composition	thermal conductivity (measured) [W/(m K)]
KGd(WO4)2 (along b, 152 K)	4.7
Ni (99% pure, 223 K)	57.5
Pt (280 K)	71.9
SiO2 (quartz, in the basal plane, 873.2 K)	3
SnS (total, undoped, a is the out-of-plane axis, along a, 873 K)	0.46
Al6Si2O13 (ceramic, mullite, density 2.8 g/cm3, 1400 K)	3.3
YCa4O(BO3)3 (Yb-doped laser crystal)	2.1
NaCl (polycrystal, rock salt, pressed at 8,000 atm, 83 K)	18
VC0.88 (298 K)	24.7
BaSO4 (baryte, along c)	1.6
Mo (99.9% purity)	138
W (total, at twice the Debye temperature)	144
Cu0.581Ni0.419 (373 K)	23.4
SiO2 (amorphous, 300 K)	1.361
BeO (ceramic, 99.5% BeO, density 2.87 g/cm3, 773 K)	55
CaO (ceramic, sintered, 5-10% porosity, 1273 K)	7.11
Y3Al5O12 (Ia-3d, garnet, Nd-doped laser crystal, 373 K)	10.5
LaPO4 (973 K)	1.8
Cu (polycrystal, oxygen-free high-conductivity copper)	391
Sb (100 K)	46
Cu2ZnSnSe4	3.2
Ga (alpha, along a, 293 K)	88.4
Al (Fm-3m, fcc, 293 K)	239
Ti3AlCN (298 K)	53.4